Values from experiment

Researchers measured Ge (Fd-3m, diamond, from long-wavelength refractive index) and found that its static permittivity is 16.
Researchers measured ZnSe and found that its static permittivity is 8.976.
When BaTiO3 (tetragonal, along a, 298 K) is measured, the static permittivity is 4000.
When Be3Al2Si6O18 (beryl, at radio frequency, along c) is measured, the static permittivity is 6.16.
Researchers measured BaZrO3 (ceramic, microwave frequency) and found that its static permittivity is 35.
Researchers measured LiCl and found that its static permittivity is 10.62.
Researchers measured Ba(Zn0.3Nb0.6Zr0.1)O3 (ceramic, microwave frequency) and found that its static permittivity is 38.
When MgO (cubic) is measured, the static permittivity is 9.8.
Researchers measured PbMg0.2167Nb0.4333Ti0.35O3 (ceramic) and found that its static permittivity is 3640.
Researchers measured Ca0.7La0.15Nd0.15Ti0.7Al0.3O3 (ceramic, microwave frequency) and found that its static permittivity is 41.5.
Researchers measured SiO2 (amorphous, fused silica, at 1 MHz, 293 K) and found that its static permittivity is 3.8.
When Pb((Mg0.3333Nb0.6667)0.4Ti0.352Zr0.248)O3 (ceramic, perovskite, Sm-doped) is measured, the static permittivity is 4090.
Researchers measured CdS (from infrared measurement, along c, 300 K) and found that its static permittivity is 9.25.
Researchers measured LiTaO3 (constant stress (free), along c) and found that its static permittivity is 44.
Researchers measured Eu2O3 and found that its static permittivity is 13.9.
Researchers measured AgGaS2 (I-42d, in the basal plane, 300 K) and found that its static permittivity is 8.51.
Researchers measured LaGaO3 and found that its static permittivity is 26.
When CaSO4(H2O)2 (gypsum, at 300 MHz, principal value K3, along principal axis 3) is measured, the static permittivity is 5.
When Al23O27N5 (Fd-3m, ceramic, γ-AlON, spinel) is measured, the static permittivity is 9.18.
When K4Sr21Nb54O158 (tetragonal tungsten bronze, single domain, at 15 kHz, along c, 295 K) is measured, the static permittivity is 1000.
When SiO2 (amorphous, film, thermal oxide, at 1 MHz) is measured, the static permittivity is 3.9.
When C (Fd-3m, polycrystal, diamond, CVD diamond, microwave frequency, 300 K) is measured, the static permittivity is 5.7.
When Ba0.8Pb0.12Ca0.08TiO3 (ceramic, poled, along poling axis, free (constant stress)) is measured, the static permittivity is 450.
When BaTiO3 (ceramic, piezoelectric ceramic) is measured, the static permittivity is 1700.